Values from experiment

Experiment gives Ag2Te a melting point of 1228 K.
Experiment gives Sm2O3 (X-type cubic, recommended value) a melting point of 2608 K.